| compound | linear thermal expansion coefficient [10⁻⁶/K], experimental |
|---|---|
| Al2O3 (ceramic, 99+% Al2O3 ceramic, 298 to 973 K) | 8 |
| Al2O3 (R-3c, ceramic, corundum, 273 to 873 K) | 7.42 |
| UO2 (Fm-3m, fluorite) | 10.1 |
| Sb (R-3m, A7, along c) | 17 |
| Mg2SiO4 (forsterite, along c, 100 K) | 2.4 |
| Si3N4 (ceramic, sintered, Y2O3 additive) | 3.2 |
| V (Im-3m, bcc, 296 to 373 K) | 8.3 |
| CaCO3 (calcite, in the basal plane) | -5.8 |
| TiO2 (P42/mnm, rutile, along c, 298 K) | 8.74 |
| PbS (Fm-3m, galena, 453 K) | 20.1 |
| C (graphite, overall, not along one axis, 500 K) | 8.9 |
| SiC (ceramic, dense ceramic) | 4.6 |
| YCa4O(BO3)3 (along a, 293 to 473 K) | 8.39 |
| HfC (cubic, 293 to 1073 K) | 6.2 |
| Sb (approximate, in the basal plane, 298 K) | 8 |
| SiO2 (amorphous, vitreous, 600 K) | 0.55 |
| Si3N4 (ceramic, 0-40% porosity, 273 to 1673 K) | 3 |
| ZrO2 (ceramic, cubic, average) | 11 |
| Hf (293 to 1273 K) | 5.5 |
| Rh (298 to 1773 K) | 12.15 |
| SiC (β, 100 K) | 0.3 |
| Al2O3 (R-3c, α (corundum), in the basal plane) | 5.366 |
| Ni (773 K) | 16.56 |
| Y (P63/mmc, α, hcp, along a) | 6 |